Q: What effective paramagnetic moment has been measured for Fe0.02TaSe2 (powder, 3R, for Fe)?
A: 4.9 μB.

Q: What effective paramagnetic moment has been measured for ReCl4 (from chi*T after subtracting temperature-independent term 230e-6, for Re, 143 K)?
A: 1 μB.

Task: give the experimental result for (NH4)2MoOCl5 (powder, for Mo, 303 K).
Answer: effective paramagnetic moment 1.8 μB

Q: What effective paramagnetic moment has been measured for HoB2 (P6/mmm, polycrystal, AlB2 type, for Ho)?
A: 10 μB.